Measured properties

- ZnS: ionisation energy (measured) 7.6 eV
- CdTe ((110) face, 1x1 surface): ionisation energy (measured) 5.79 eV
- Si (photothreshold): ionisation energy (measured) 5.1 eV
- CuSbS2 (thermally treated, after in vacuo surface cleaning, residual Na and oxide): ionisation energy (measured) 4.98 eV
- WSe2 ((0001) face): ionisation energy (measured) 5.3 eV
- NiO (approximate, p-type): ionisation energy (measured) 5.4 eV
- CuInS2: ionisation energy (measured) 5.05 eV
- ZnSe (photothreshold): ionisation energy (measured) 6.82 eV
- TiO2 (film, undoped, plasma-enhanced ALD): ionisation energy (measured) 7.07 eV
- Cs2Te (photoemission threshold, Eg + Ea): ionisation energy (measured) 3.5 eV
- C (Fd-3m, (100) face, diamond, 2x1 reconstruction): ionisation energy (measured) 5.33 eV
- HgS: ionisation energy (measured) 5.9 eV
- ZnSe (vacuum-cleaved surface): ionisation energy (measured) 6.82 eV
- Ge (cleaved surface, p-type sample, before annealing): ionisation energy (measured) 4.81 eV
- MgO: ionisation energy (measured) 6.7 eV
- Si ((111) face, clean cleaved 2x1 surface, 298 K): ionisation energy (measured) 5.35 eV
- CuO (monoclinic): ionisation energy (measured) 5.42 eV
- Na3Sb (film, effective photoemission threshold of photocathode): ionisation energy (measured) 3.1 eV
- Sb2Se3 (film, hydrazine solution-processed): ionisation energy (measured) 4.92 eV
- Cu3BiS3 (wittichenite, after surface cleaning): ionisation energy (measured) 5.18 eV
- AgCl: ionisation energy (measured) 7.55 eV
- SnS2 (slight surface contamination, possible band bending, 300 K): ionisation energy (measured) 6.44 eV
- Kr (Fm-3m, fcc): ionisation energy (measured) 11.9 eV
- Ge (cleaved surface after annealing at 450 K, p-type sample): ionisation energy (measured) 4.74 eV
- InP: ionisation energy (measured) 5.7 eV
- GaAs: ionisation energy (measured) 5.56 eV
- Cs3Sb (sum of gap and electron affinity): ionisation energy (measured) 2 eV
- Ar (solid, 4.2 K): ionisation energy (measured) 13.8 eV
- Li3Sb (P63/mmc, α, Na3As type): ionisation energy (measured) 3.9 eV
- ZnSe: ionisation energy (measured) 6.76 eV
- GaAs ((100) face, S-passivated surface, not clean): ionisation energy (measured) 5.66 eV
- InAs (photothreshold): ionisation energy (measured) 5.31 eV